Experimental results

## W (β, cubic)
Measured results
unit cell: a = 5.046 Å

## Cr2Zr (P63/mmc, MgZn2 type (C14), listed as low-temperature form)
Measured results
unit cell: a = 5.102 Å, c = 8.23 Å

## Mn2La7Si6O23(OH)3 (R3c)
Measured results
unit cell: a = 10.88 Å, c = 38.5 Å

## MnSe (F-43m, β, zinc blende)
Measured results
unit cell: a = 5.88 Å